Experimental results

- W (along [111], 194.65 K): resistivity (measured) 3.17 μΩ cm
- Al (polycrystal, annealed, EC grade (1350) commercial-purity aluminium): resistivity (measured) 2.8 μΩ cm
- MoB (tetragonal): resistivity (measured) 45 μΩ cm
- Pt0.761Ru0.239 (nominal composition, converted from wt%): resistivity (measured) 46 μΩ cm